compound, source, thermal conductivity [W/(m K)]
In (273 K), experimental, 87
Al0.5Ga0.5As (298 K), experimental, 9
Ti (commercial purity), experimental, 21.9
"Cu24.8Nb2Sn7.2S32 (polycrystal, colusite, disordered, lattice part, sintered at 973 K, approximate, 670 K)", experimental, 0.51
"K2Ti6O13 (ceramic, 2.2% porosity, 1200 K)", experimental, 1.85
Au (298 K), experimental, 297.1
Au (273 K), experimental, 292
"GdCa4O(BO3)3 (along X (dielectric axis), 297 K)", experimental, 2.539
"Fe0.999Ni0.001Si2 (Cmce, polycrystal, β, 98.3% dense, nominal composition, 300 K)", experimental, 8.25
"Cu (residual resistivity ratio 100, 100 K)", experimental, 461.5
"CaCO3 (R-3c, calcite, in the basal plane, 298 K)", experimental, 3.2
"Bi (purest, 273 K)", experimental, 8.4
"H2O (ice, 173 K)", experimental, 3.49
Te (trigonal), experimental, 3
"Al (commercial purity (2S), 298 K)", experimental, 222
"SnSe (polycrystal, 3.9e+19 carriers per cm³, n-type, 2% Sb-doped, sintered nanostructured, 823 K)", experimental, 0.22
Si (high-resistivity), experimental, 150
"Bi2Te3 (n-type, doped with 0.1 wt% AgI, total)", experimental, 1.5
Mo (300 K), experimental, 137.2
Fe (473 K), experimental, 66
"SiO2 (amorphous, silica fiber)", experimental, 1.38
"NH4Br (polycrystal, solid, pressed compact, 273 K)", experimental, 2.37
"Ge (mean over 0-100 C, 273 to 373 K)", experimental, 56.4
"BeO (ceramic, 298 K)", experimental, 285
UO2 (373 K), experimental, 9.2
"Co0.90Ir0.10Sb3 (skutterudite, lattice part)", experimental, 3.2
"(LaS)1.20CrS2 (polycrystal, lattice part, in-plane direction of sintered sample, in the basal plane, 950 K)", experimental, 1.11
"SnSe (polycrystal, approximate, undoped, pressed sample, 800 K)", experimental, 0.5
"Zr (98% purity, 4 K)", experimental, 12
Al (300 K), experimental, 237
"Co0.88Ir0.12Sb3 (approximate, total, nearly temperature independent, 500 K)", experimental, 3
"Al2O3 (sapphire, 300 K)", experimental, 28